Laboratory data

compound	unit cell (measured)
Al2O3 (γ, cubic spinel)	a = 7.9 Å
LiAlSi2O6(H2O) (bikitaite)	a = 8.61 Å, b = 4.95 Å, c = 7.6 Å